Values from experiment

| compound | density [g/cm³], measured |
|---|---|
| CsIO3 (monoclinic, 293 K) | 4.9 |